Values from experiment

composition & method & band gap [eV] \\
\hline
Sn17Zn7P22I8 (clathrate-I, thermal gap from intrinsic conductivity, temperature-dependent conductivity) & experiment & 0.25 \\
Gd3Ga5O12 (Ia-3d, garnet, 298 K) & experiment & 5.7 \\
Si (crystalline silicon) & experiment & 1.12 \\
CdS (300 K) & experiment & 2.42 \\
CdTe (film, cubic, electrodeposited, after heat treatment, approximate, 298 K) & experiment & 1.45 \\
Si (diamond, indirect, 0 K) & experiment & 1.17 \\
P (Cmce, A17) & experiment & 0.3 \\
CdTe (F-43m, zincblende, direct, 300 K) & experiment & 1.58 \\